Measured properties

[measured] Fe (γ, for Ni, 1203 to 1323 K): activation energy of diffusion = 67 kcal/mol
[measured] Na2Al2Si3O10(H2O)2 (natrolite, intracrystalline water self-diffusion, near saturation, for H2O): activation energy of diffusion = 15 kcal/mol
[measured] Fe (polycrystal, α and δ, for Be, 1073 to 1773 K): activation energy of diffusion = 52.1 kcal/mol
[measured] Fe2O3 (cation self-diffusion, for Fe): activation energy of diffusion = 120 kcal/mol
[measured] Ta (for Ta): activation energy of diffusion = 100 kcal/mol
[measured] Cu (for Co, 973 to 1223 K): activation energy of diffusion = 55.2 kcal/mol
[measured] Zr (polycrystal, β, for V, 1473 to 1673 K): activation energy of diffusion = 57.7 kcal/mol
[measured] Na0.78WO3 (for Na, 937 to 1105 K): activation energy of diffusion = 51.8 kcal/mol
[measured] PbTe (for Sb, 523 to 773 K): activation energy of diffusion = 35.5 kcal/mol
[measured] Fe0.97Sb0.03 (chemical interdiffusion, for Sb, 1053 to 1223 K): activation energy of diffusion = 54.5 kcal/mol
[measured] Al2O3 (R-3c, α, for O): activation energy of diffusion = 152 kcal/mol
[measured] Co0.56Ni0.26Cr0.18 (for Co, 1373 to 1623 K): activation energy of diffusion = 64.2 kcal/mol
[measured] KAlSi3O8 (sanidine, one of two samples, for Ar): activation energy of diffusion = 41 kcal/mol
[measured] Fe3O4 (for Fe): activation energy of diffusion = 48 kcal/mol
[measured] Ni0.927Ti0.073 (for Fe, 1223 to 1523 K): activation energy of diffusion = 68.6 kcal/mol
[measured] TiO2 (polycrystal, for Fe, 1043 to 1273 K): activation energy of diffusion = 55.4 kcal/mol